Measured properties

Y3Ni13B2 (P6/mmm, 298 K) by measurement -> unit cell c = 10.91 Å
BP (F-43m, zincblende) by measurement -> unit cell a = 4.52 Å
Lu(NO3)3(H2O)3 by measurement -> unit cell a = 12.93 Å, b = 11.41 Å, c = 13.17 Å
SrVO3 (Pm-3m, powder, perovskite) by measurement -> unit cell a = 3.84 Å
Gd (Im-3m, β (bcc), above 1264 °C) by measurement -> unit cell a = 4.07 Å
Ca2Mg4FeSbO2(Si4Be2O18) (welshite, pseudomonoclinic cell) by measurement -> unit cell a = 9.68 Å, b = 14.77 Å, c = 5.14 Å
NbCl5(NSCl) (triclinic, alpha 83.32, beta 78.52, gamma 82.26 deg) by measurement -> unit cell a = 6.37 Å, b = 12.15 Å, c = 12.67 Å
TlBa2Ca2Cu3O9 (P4/mmm, Tl-1223) by measurement -> unit cell a = 3.84 Å, c = 15.87 Å
Co (hcp) by measurement -> unit cell a = 2.52 Å
CaAl3(PO4)(PO3OH)(OH)6 (crandallite, hexagonal axes) by measurement -> unit cell c = 16.25 Å
Pr(OH)2Cl (1s monoclinic) by measurement -> unit cell b = 3.89 Å
NaCa2Al5Si5O20(H2O)6 (thomsonite, natural, Yanai, slightly Ca-rich) by measurement -> unit cell a = 13.1 Å, b = 13.1 Å, c = 13.24 Å